Experimental results

Q: What saturation moment per atom has been measured for Pt0.9949Co0.0051?
A: 0.013 μB.

Task: give the experimental result for Fe0.03Pd0.97 (disordered fcc, low temperature).
Answer: saturation moment per atom 0.24 μB

Q: What saturation moment per atom has been measured for MnCr2O4?
A: 0.18 μB.

Q: What saturation moment per atom has been measured for MnSi1.7 (weak itinerant magnet)?
A: 0.0044 μB.

Task: give the experimental result for Mg1.04Fe1.94V0.02O4 (Fd-3m, ceramic, spinel, slowly cooled at 10 C/h, 0 K).
Answer: saturation moment per atom 0.18 μB

Task: give the experimental result for Y3Fe5O12 (garnet, at 77 K, 77 K).
Answer: saturation moment per atom 0.23 μB

Q: What saturation moment per atom has been measured for MnCoGe (P63/mmc, Ni2In type)?
A: 0.9 μB.

Task: give the experimental result for Fe0.77Co0.23Si.
Answer: saturation moment per atom 0.09 μB

Q: What saturation moment per atom has been measured for CuFe2O4 (cubic spinel)?
A: 0.33 μB.

Task: give the experimental result for La2Fe14B (at 14 T, 4.2 K).
Answer: saturation moment per atom 1.8 μB

Task: give the experimental result for Li0.5Fe1.75Cr0.75O4 (spinel, 0 K).
Answer: saturation moment per atom 0.19 μB

Q: What saturation moment per atom has been measured for GdAl2 (Fd-3m, C15)?
A: 2.3 μB.